formula & method & unit cell \\
\hline
LiDyS2 (Fm-3m, NaCl type, disordered cations) & experiment & a = 5.47 Å \\
Yb5Ir4Ge10 (P4/mbm, Sc5Co4Si10 type) & experiment & a = 12.88 Å, c = 4.29 Å \\
NH4MnF3 (Pm-3m, cubic perovskite, 298 K) & experiment & a = 4.25 Å \\
Ca9Si6O18H2(OH)8(H2O)2 (metajennite, A-centred monoclinic subcell) & experiment & a = 9.95 Å, b = 3.64 Å, c = 18.67 Å \\
Ag3HgPbSbTe5 (mazzettiite, orthorhombic) & experiment & a = 16.5 Å, b = 14.76 Å, c = 4.51 Å \\
Ne (P63/mmc, hcp, 3 K) & experiment & a = 3.15 Å, c = 5.14 Å \\
AgFe2S3 (argentopyrite) & experiment & a = 6.64 Å, b = 11.46 Å, c = 6.45 Å \\
Na3Sb (Na3As type) & experiment & a = 5.37 Å, c = 9.52 Å \\
Ca2(BN2)Cl (orthorhombic) & experiment & c = 8.96 Å \\
TiMn1.8V0.1 (Laves phase) & experiment & a = 4.84 Å, c = 7.92 Å \\
Mg3Ag (cubic) & experiment & a = 17.62 Å \\
AgSbS2 (miargyrite) & experiment & a = 13.22 Å, b = 4.41 Å, c = 12.86 Å \\
Tl3VS4 (I-43m) & experiment & a = 7.51 Å \\
NiSO4(H2O)6 (powder, β, monoclinic) & experiment & a = 9.92 Å \\
HI (face-centred tetragonal, face-centred tetragonal cell, 125 K) & experiment & a = 6.19 Å \\
RbInSnSe4 (cubic) & experiment & a = 13.97 Å \\
Cu(NH3)6Cl2 (P4/mmm) & experiment & a = 10.38 Å, c = 9.48 Å \\
Ca(Co0.5Re0.5)O3 (perovskite type, orthorhombic) & experiment & a = 5.46 Å, b = 7.71 Å, c = 5.58 Å \\
Ti3Al (P63/mmc, polycrystal, α2, Cr-containing alloy after electromagnetic levitation melting, residual oxygen) & experiment & a = 5.74 Å, c = 4.61 Å \\
BaTiO3 (hexagonal) & experiment & a = 5.73 Å, c = 14.01 Å \\
Ca3InN (cubic) & experiment & a = 4.99 Å \\
(NH4)2LiBi(NO2)6 (J2_1 or related) & experiment & a = 10.63 Å \\
CaAl2Si2O8 (anorthite, low-temperature, primitive triclinic) & experiment & a = 8.18 Å, b = 12.88 Å, c = 14.17 Å \\
SiO2 (α-quartz) & experiment & a = 4.91 Å, c = 5.4 Å \\
HgBa2Ca2Cu3O8 (P4/mmm, Hg-1223) & experiment & a = 3.85 Å \\
Na2TbO3 (β, hexagonal cell) & experiment & a = 3.35 Å, c = 16.41 Å \\
Fe1.72Cr1.28O4 (Fd-3m, spinel) & experiment & a = 8.41 Å \\
La0.9K0.1Ga0.9Mg0.1O2.85 (Pm-3m, powder, cubic perovskite) & experiment & a = 3.9 Å \\